Task: give the experimental result for Ca2LaZr2Ga3O12 (Ia-3d, powder).
Answer: unit cell a = 12.754 Å

Task: give the experimental result for TbCo3H4.5.
Answer: unit cell a = 5.255 Å, c = 26.84 Å

Task: give the experimental result for HgEuGeSe4 (orthorhombic).
Answer: unit cell a = 10.653 Å, b = 10.599 Å, c = 6.599 Å

Task: give the experimental result for Cr5Ge3 (I4/mcm, D8m).
Answer: unit cell a = 9.427 Å, c = 4.786 Å

Task: give the experimental result for Al(OH)3 (bayerite).
Answer: unit cell a = 5.01 Å, b = 8.68 Å

Q: What unit cell has been measured for As4S3 (dimorphite)?
A: a = 11.24 Å, b = 9.9 Å, c = 6.56 Å.

Q: What unit cell has been measured for SiO2 (tridymite (orthorhombic, variable a), between 100 and 200 C, a varies from 105 to 65 A)?
A: b = 5 Å, c = 8.2 Å.

Task: give the experimental result for Ca3La(PO4)3 (I-43d, powder, eulytite).
Answer: unit cell a = 9.941 Å